Measured properties

## NaCl (Fm-3m, halite)
Measured results
Debye temperature: 280 K